Ni3Sn4 is metallic, so its bandgap is 0 eV.

Bi3Ni has a bandgap of 0 eV. It is a metal.

LaNiAl is a metal, with no bandgap.

Consider NiCl2, which has a bandgap of approximately 4.7 eV.

The bandgap of UNiGa is 0 eV, as it is metallic.

NiAl has a bandgap of 0 eV. It is a metal.